Laboratory data

According to lab measurements, CuCl (cubic, 250 K) has a thermal conductivity of 1 W/(m K). According to lab measurements, Be (approximate, at unspecified elevated temperature) has a thermal conductivity of 69 W/(m K). In the laboratory, CaCO3 (polycrystal, calcite, average over crystal orientations, 298 K) shows a thermal conductivity of 3.6 W/(m K). According to lab measurements, In1.99Ge0.01O3 (ceramic, approximate value, 298 K) has a thermal conductivity of 10 W/(m K). In the laboratory, Mo2C (1222 K) shows a thermal conductivity of 22 W/(m K). In the laboratory, AlN (ceramic, hexagonal, no additives, sintered at 5.0 GPa and 1800 C for 50 min) shows a thermal conductivity of 108 W/(m K). In the laboratory, Cu (293 K) shows a thermal conductivity of 394 W/(m K). In the laboratory, KF (293 K) shows a thermal conductivity of 7.1 W/(m K). In the laboratory, Ne (Fm-3m, fcc, 20 K) shows a thermal conductivity of 0.4 W/(m K). According to lab measurements, Ni (400 K) has a thermal conductivity of 83 W/(m K). In the laboratory, U0.10Th0.90O2 (1500 K) shows a thermal conductivity of 2.7 W/(m K). In the laboratory, FeO (wustite, 473 K) shows a thermal conductivity of 9.5 W/(m K). In the laboratory, PbS (1.5e+17 carriers per cm³, natural sample, carriers at 300 K, 100 K) shows a thermal conductivity of 5.5 W/(m K). In the laboratory, TaN (hexagonal) shows a thermal conductivity of 8.6 W/(m K). In the laboratory, Cu0.706Zn0.294 (70Cu-30Zn brass) shows a thermal conductivity of 121 W/(m K). In the laboratory, SiO2 (α-quartz, in the basal plane, 273 K) shows a thermal conductivity of 6.8 W/(m K).